Experimental results

formula, source, bond length [Å]
KCoF3 (for Co-F), lab-measured, 2.04
"MoO2Cl2(POCl3) (P21/c, terminal oxygen, for Mo-O)", lab-measured, 1.66
"I (within I2 molecule in crystal, for I-I)", lab-measured, 2.7
"CdSe (P63mc, wurtzite, for Cd-Se)", lab-measured, 2.64